When Mg0.8Fe0.2SiO3 (bronzite (orthopyroxene), displacement along [100], along [010]) is measured, the transverse speed of sound is 4.812 km/s. Researchers measured PbMoO4 (polarised along [100], along [001]) and found that its transverse speed of sound is 1.99 km/s. When Pb5Ge3O11 (trigonal, Hill average of single-crystal constants, adiabatic, 298 K) is measured, the transverse speed of sound is 1.795 km/s. Researchers measured Pb0.71Sn0.29Te (Fm-3m, NaCl type, polarised along [001], along [110], 298 K) and found that its transverse speed of sound is 1.3 km/s. Researchers measured LiF (Fm-3m, rock salt, adiabatic, Hill average from single-crystal constants, 298 K) and found that its transverse speed of sound is 4.308 km/s. Researchers measured Ti (293 K) and found that its transverse speed of sound is 3.2 km/s. When LiTaO3 (trigonal, Hill average of single-crystal elastic constants, 298 K) is measured, the transverse speed of sound is 3.514 km/s. Researchers measured LiH (polycrystal, 6Li isotope, 298 K) and found that its transverse speed of sound is 7.18 km/s. Researchers measured (Fe0.17Mg0.72Ca0.11)3Al2Si3O12 (Ia-3d, garnet, displacement along [1-10], along [110]) and found that its transverse speed of sound is 4.9 km/s. When Ag is measured, the transverse speed of sound is 1.5 km/s. When Mg1.86Fe0.14SiO4 (olivine, displacement along [010], along [101]) is measured, the transverse speed of sound is 4.662 km/s. Researchers measured MnP (polarised along b, along c, 296 K) and found that its transverse speed of sound is 4.87 km/s. Researchers measured GaAs (low temperature, along [100]) and found that its transverse speed of sound is 3.36 km/s. Researchers measured Na0.76Ca0.24Al1.24Si2.76O8 (plagioclase, displacement along [100], along [011]) and found that its transverse speed of sound is 3.26 km/s. Researchers measured CaMgSi2O6 (diopside, displacement along [001], along [110]) and found that its transverse speed of sound is 4.35 km/s. When W is measured, the transverse speed of sound is 2.9 km/s. When NaCl (Fm-3m, halite, along [111]) is measured, the transverse speed of sound is 2.72 km/s. When Na0.76Ca0.24Al1.24Si2.76O8 (plagioclase, displacement along [001], along [110]) is measured, the transverse speed of sound is 2.86 km/s. Researchers measured MnO (Fm-3m, rock salt, Hill average from single-crystal constants, 303 K) and found that its transverse speed of sound is 3.581 km/s. Researchers measured CsI (polarised along [1-10], along [110], 293 K) and found that its transverse speed of sound is 1.39 km/s. Researchers measured Mg2SiO4 (Imma, polycrystal, β, 298 K) and found that its transverse speed of sound is 5.6 km/s. When MgAl2O4 (Fd-3m, spinel, Hill average from single-crystal elastic constants, 298 K) is measured, the transverse speed of sound is 5.494 km/s. When PbF2 (Fm-3m, polycrystal, fluorite) is measured, the transverse speed of sound is 1.72 km/s. When TiO2 (P42/mnm, rutile, displacement [1-10], along [110]) is measured, the transverse speed of sound is 3.312 km/s.